composition & method & thermal conductivity [W/(m K)] \\
\hline
MgO (298 K) & experiment & 52 \\
Ta2N (hexagonal) & experiment & 10 \\
Si3N4 (ceramic) & experiment & 70 \\
SiC (ceramic, hot-isostatic-pressed, >99.5% SiC, zero porosity, 873 K) & experiment & 75 \\
AgBr & experiment & 1.21 \\
C (amorphous, 600 K) & experiment & 2.18 \\
CaSO4(H2O)2 (gypsum, monoclinic, tensor component k33, 298 K) & experiment & 3.7 \\
BeO (400 K) & experiment & 195.9 \\